Measured properties

formula, source, Curie temperature [K]
NiZrF6(H2O)6, lab-measured, 0.16